Experimental results

compound & method & refractive index \\
\hline
NaClO4 (at 589 nm, single value) & experiment & 1.46 \\
Ge4Sb2Te7 (amorphous, film, at 405 nm, 298 K) & experiment & 3.4 \\
LiF (at 589 nm, relative to air, 293 K) & experiment & 1.3915 \\
LaO(OH) (at 589 nm, middle principal value) & experiment & 1.798 \\
Na3HP2O6(H2O)9 (at 535 nm, greatest principal value) & experiment & 1.4836 \\
HfO2 (film, nominal value for optical coatings) & experiment & 1.95 \\
KCl (at 627 nm, sylvite, 291 K) & experiment & 1.4884 \\
TiO2 (film, e-beam evaporated from Ti3O5, 1.00 nm/s, substrate 300 C) & experiment & 2.26 \\
PbS (at 589 nm) & experiment & 3.9 \\
La (at 404.6 nm, in vacuum) & experiment & 1.34 \\
PbCl2 & experiment & 2.2 \\
Mg3(AsO4)2(H2O)8 (at 589 nm, hoernesite, least principal value) & experiment & 1.563 \\
NaOH (at 589 nm, greatest principal value) & experiment & 1.472 \\
Mn(OH)2 (P-3m1, pyrochroite, red light, along c) & experiment & 1.681 \\
Si (Fd-3m, at 600 nm, diamond, 300 K) & experiment & 3.942 \\
As2Se3 (amorphous, at 24690 nm) & experiment & 2.7 \\